CuGaSe2
Forbidden gap: 1.68 eV

AuSe
Forbidden gap: 0.6 eV